- AlN (P63mc, wurtzite): band gap (measured) 6.23 eV
- InP (approximate, direct): band gap (measured) 1.4 eV
- Ga0.65Al0.35As (approximate, at direct-indirect crossover): band gap (measured) 1.9 eV
- CsCdYSe3 ((010) face, orthorhombic): band gap (measured) 2.48 eV